Measured properties

[experimental] Tb (helical antiferromagnet to ferromagnet, on cooling): Curie temperature = 220 K
[experimental] Sm2Fe17N2.3 (R-3m, Th2Zn17 type): Curie temperature = 749 K
[experimental] Gd6Fe23: Curie temperature = 659 K
[experimental] Fe (cubic): Curie temperature = 1044 K
[experimental] SrCr3.2Fe8.8O19 (P63/mmc, magnetoplumbite, crystal-oriented sample, magnetization perpendicular to c, in the basal plane): Curie temperature = 577 K
[experimental] Fe0.5Co0.5Ti: Curie temperature = 46 K
[experimental] Eu6C60: Curie temperature = 12 K
[experimental] La0.595Pr0.255K0.15MnO3: Curie temperature = 183 K
[experimental] MnV2O4 (spinel, approximate): Curie temperature = 56 K
[experimental] FeRh (approximate; ferromagnetic phase above first-order transition near 320 K): Curie temperature = 670 K
[experimental] Dy (P63/mmc, hcp, ferromagnetic to antiferromagnetic transition): Curie temperature = 85 K
[experimental] GdNi: Curie temperature = 70 K
[experimental] NpFe4P12 (Im-3, filled skutterudite): Curie temperature = 23 K
[experimental] EuS0.5Se0.5: Curie temperature = 9.67 K
[experimental] Gd0.80Lu0.20: Curie temperature = 259 K
[experimental] DyZn (Pm-3m, CsCl type): Curie temperature = 144 K
[experimental] EuS (from critical-region analysis of specific heat above Tc): Curie temperature = 16.427 K
[experimental] UGe2: Curie temperature = 53 K
[experimental] Pd94Fe6: Curie temperature = 173 K
[experimental] Cr3Te4: Curie temperature = 350 K
[experimental] TbZn (Pm-3m, CsCl type): Curie temperature = 210 K
[experimental] Pr0.4Dy0.6Al2 (in 19 kOe field): Curie temperature = 62 K
[experimental] Ni0.6Cu0.4: Curie temperature = 173 K
[experimental] La0.9K0.1MnO3: Curie temperature = 283 K
[experimental] TbTiO3 (perovskite): Curie temperature = 49 K
[experimental] Fe0.917Si0.083: Curie temperature = 993 K
[experimental] La0.65Ca0.35Mn0.5V0.5O3: Curie temperature = 208 K
[experimental] Fe2.65N (ε): Curie temperature = 473 K
[experimental] Zn0.7Mn0.3O: Curie temperature = 45 K
[experimental] Ni0.7824Cu0.1956Co0.022Fe2O4: Curie temperature = 803 K
[experimental] Fe0.295V0.705 (quenched from high temperature, disordered): Curie temperature = 24 K
[experimental] La0.67Ca0.33MnO3 (bulk and relaxed thin films): Curie temperature = 260 K